Q: What elastic constant C13 has been measured for BaTiO3 (perovskite, ferroelectric, constant electric field, 298 K)?
A: 114 GPa.

Task: give the experimental result for Tb (P63/mmc, α, hcp, adiabatic, 300 K).
Answer: elastic constant C13 22.99 GPa

Task: give the experimental result for CaSO4 (orthorhombic, 298 K).
Answer: elastic constant C13 15.2 GPa

Task: give the experimental result for C (P63/mmc, graphite, corrected value).
Answer: elastic constant C13 7.8 GPa